Experimental results

| compound | superconducting temperature [K], experimental |
|---|---|
| In0.7Sn0.3 | 7.3 |
| TlBa2Ca2Cu3O9 (film, Tl-1223, onset, 100-125 nm film on LaAlO3) | 103 |